composition, source, thermal conductivity [W/(m K)]
"ZrSiO4 (zircon, 773 K)", experimental, 4.3
VC0.85 (293 K), experimental, 8.49
LaB6, experimental, 47
"Cu (99.9+ purity, 298 K)", experimental, 400
"Si0.8Ge0.2 (polycrystal, lattice part, heavily doped n-type, grain size 1-10 um, 298 K)", experimental, 3.8
"BeO (ceramic, unirradiated, 293 K)", experimental, 210
BeO (100 K), experimental, 1490
"SiO2 (amorphous, film)", experimental, 0.9